Experimental results

According to lab measurements, AgCl (78 K) has a zone-centre LO phonon of 24 meV.

In the laboratory, LiH (approximate, from replica spacing, 2 K) shows a zone-centre LO phonon of 140 meV.

In the laboratory, ZnO (wurtzite, 4 K) shows a zone-centre LO phonon of 70 meV.

In the laboratory, InP (from spacing of bound-exciton phonon replicas, 6 K) shows a zone-centre LO phonon of 43 meV.